Laboratory data

Task: give the experimental result for Re (Reuss value from single-crystal elastic constants, 573 K).
Answer: bulk modulus 359.9 GPa

Q: What bulk modulus has been measured for Pr?
A: 30 GPa.

Q: What bulk modulus has been measured for ReO3 (cubic, adiabatic, Hill average from single-crystal elastic constants, 293 K)?
A: 195.3 GPa.

Task: give the experimental result for Fe3C (cementite, ferromagnetic state, equation of state fit, 300 K).
Answer: bulk modulus 175 GPa

Task: give the experimental result for Cu (fcc, derived from measured single-crystal elastic constants, 298 K).
Answer: bulk modulus 139 GPa

Q: What bulk modulus has been measured for ThSb (6-coordinate)?
A: 84 GPa.

Q: What bulk modulus has been measured for BaO (adiabatic)?
A: 72 GPa.

Q: What bulk modulus has been measured for Kr (solid, average of two analyses of compression data, 110 K)?
A: 1.55 GPa.